Laboratory data

Q: What pressure derivative of the bulk modulus has been measured for KCl (Pm-3m, CsCl structure, high-pressure phase, equation-of-state fit extrapolated to zero pressure)?
A: 4.93.

Task: give the experimental result for Ti2SC (P63/mmc, powder, 298 K).
Answer: pressure derivative of the bulk modulus 4

Q: What pressure derivative of the bulk modulus has been measured for Si3N4 (Fd-3m, cubic spinel, isentropic, Birch-Murnaghan fit to shock data, zero-pressure density assumed)?
A: 3.

Task: give the experimental result for C (Fd-3m, diamond, Rydberg-Vinet fit, updated ruby pressure scale, 300 K).
Answer: pressure derivative of the bulk modulus 3.66

Q: What pressure derivative of the bulk modulus has been measured for NaBr (298 K)?
A: 4.953.

Task: give the experimental result for PbBi2S4 (galenobismutite, third-order Birch-Murnaghan fit to 20.9 GPa).
Answer: pressure derivative of the bulk modulus 5

Task: give the experimental result for CeS.
Answer: pressure derivative of the bulk modulus 2.2

Q: What pressure derivative of the bulk modulus has been measured for Y?
A: 2.4.

Q: What pressure derivative of the bulk modulus has been measured for Fe3S (zero-pressure value from fit to data up to 43 GPa, 300 K)?
A: 2.6.

Q: What pressure derivative of the bulk modulus has been measured for Mg0.73Fe0.26O (Fm-3m, halite)?
A: 5.5.

Task: give the experimental result for Mg1.8Fe0.2SiO4 (Pnma, olivine, adiabatic modulus).
Answer: pressure derivative of the bulk modulus 4.56

Q: What pressure derivative of the bulk modulus has been measured for Sb?
A: 5.1.

Task: give the experimental result for As4S3 (dimorphite, isothermal).
Answer: pressure derivative of the bulk modulus 5.5

Q: What pressure derivative of the bulk modulus has been measured for Al2O3 (isothermal)?
A: 4.

Task: give the experimental result for MoN.
Answer: pressure derivative of the bulk modulus 3.5

Q: What pressure derivative of the bulk modulus has been measured for MgGeO3 (powder, ilmenite structure)?
A: 3.6.

Q: What pressure derivative of the bulk modulus has been measured for CuCl (F-43m, zincblende, adiabatic)?
A: 4.21.

Task: give the experimental result for MgH2 (PbO2 type).
Answer: pressure derivative of the bulk modulus 3.2

Task: give the experimental result for Fe (bcc).
Answer: pressure derivative of the bulk modulus 5.5

Task: give the experimental result for Mg2SiO4 (polycrystal, β, adiabatic, finite strain fit to 12.5 GPa, 298 K).
Answer: pressure derivative of the bulk modulus 4.5

Task: give the experimental result for MgO (Fm-3m, polycrystal, periclase, isothermal modulus, 307.6 K).
Answer: pressure derivative of the bulk modulus 3.94

Task: give the experimental result for Au (isothermal, reduced from shock-wave data, 300 K).
Answer: pressure derivative of the bulk modulus 5.79

Task: give the experimental result for Ti (isothermal).
Answer: pressure derivative of the bulk modulus 3.355

Q: What pressure derivative of the bulk modulus has been measured for NaAlSi2O6 (C2/c, jadeite)?
A: 3.4.

Q: What pressure derivative of the bulk modulus has been measured for NaBr (Fm-3m, rock salt, isothermal bulk modulus, 298 K)?
A: 4.99.

Q: What pressure derivative of the bulk modulus has been measured for Cu2O?
A: 4.2.

Q: What pressure derivative of the bulk modulus has been measured for XeF2 (solid, 298 K)?
A: 5.8.

Q: What pressure derivative of the bulk modulus has been measured for Au (adiabatic)?
A: 6.13.

Q: What pressure derivative of the bulk modulus has been measured for LiBr?
A: 3.5.

Task: give the experimental result for CaSiO3 (perovskite, third-order Birch-Murnaghan fit).
Answer: pressure derivative of the bulk modulus 4.5

Q: What pressure derivative of the bulk modulus has been measured for LiF (Rydberg-Vinet fit, updated ruby pressure scale, 300 K)?
A: 5.01.